| Compound | E_g (eV) |
|---|---|
| ZnDy2S4 | 3.1 |
| Cu3LuS3 | 1.5 |